Values from experiment

composition & method & Vickers hardness [kgf/mm²] \\
\hline
Pr (10 kg load) & experiment & 37 \\
ZnMn3O7(H2O)3 (chalcophanite, natural mineral, mean, parallel to cleavage) & experiment & 124 \\